## NaBr (for Br)
Measured results
vacancy migration energy: 113 kJ/mol

## LiF (for Li)
Measured results
vacancy migration energy: 70 kJ/mol

## La0.5Sr0.5FeO3 (oxygen-deficient, activation energy of vacancy diffusion, for O)
Measured results
vacancy migration energy: 110 kJ/mol

## LiCl (for Li)
Measured results
vacancy migration energy: 40 kJ/mol